Reported measurements

compound	band gap (experimental) [eV]
GaP (cubic, indirect)	2.2
Bi4Ge3O12 (eulytite, approximate, 298 K)	4.1
CsCdDySe3 ((010) face)	2.57
WSe2 (2H, bulk, indirect)	1.2
AlAs (zincblende, 0 K)	2.25
Si (indirect, approximate, 298 K)	1.1
NiS2 (Pa-3, vaesite, approximate value, 300 K)	0.3
NiWO4 (P2/c, wolframite)	2.97
Si3N4 (amorphous, film, LPCVD silicon nitride, approximate, stoichiometry may vary)	5.0
Cs3Bi (Fm-3m, β)	0.55
KBr (Fm-3m, NaCl structure)	7.49
ZnTe (approximate)	2.25